| compound | work of adhesion [J/m²], experimental |
|---|---|
| SiC (ceramic, liquid metal, reaction-bonded SiC, with Pb, 603 K) | 0.025 |